Researchers measured Zr70Pd30 (amorphous, derived from measured Tc and Debye temperature, McMillan) and found that its electron–phonon coupling constant is 0.6.

Researchers measured Mo0.7Re0.3 (bcc, from measured Tc with mu* = 0.13, McMillan) and found that its electron–phonon coupling constant is 0.76.

Researchers measured Rh (empirical, from tunnelling, Tc and specific heat) and found that its electron–phonon coupling constant is 0.27.

Researchers measured La0.48Y0.52 (R-3m, α-Sm type, from Tc and Debye temperature with mu* = 0.17, McMillan) and found that its electron–phonon coupling constant is 0.56.

When V (not corrected for spin fluctuations, tunnelling) is measured, the electron–phonon coupling constant is 0.82.

Researchers measured Hg (solid, tunnelling) and found that its electron–phonon coupling constant is 1.6.

Researchers measured V3Sn (Pm-3n, A15) and found that its electron–phonon coupling constant is 0.56.

Researchers measured Ga (McMillan) and found that its electron–phonon coupling constant is 0.42.

Researchers measured W and found that its electron–phonon coupling constant is 0.25.

When Nb (proximity junction data, tunnelling) is measured, the electron–phonon coupling constant is 0.93.

When Mo58Ru42 (amorphous, from heat capacity analysis) is measured, the electron–phonon coupling constant is 0.84.

Researchers measured La (α) and found that its electron–phonon coupling constant is 0.76.

Researchers measured Zr65Cu35 (amorphous, derived from measured Tc and Debye temperature, McMillan) and found that its electron–phonon coupling constant is 0.53.

When Nb3Ge (A-15, McMillan) is measured, the electron–phonon coupling constant is 1.8.

Researchers measured La (P63/mmc, dhcp, from Tc and Debye temperature with mu* = 0.17, McMillan) and found that its electron–phonon coupling constant is 0.94.

Researchers measured Mo0.5Re0.5 (bcc, from Tc and Debye temperature, mu* = 0.13 assumed, McMillan) and found that its electron–phonon coupling constant is 0.85.